Li2Pt3B has no band gap: it is a metal. E_g(Li2SrSnS4) = 3.1 eV.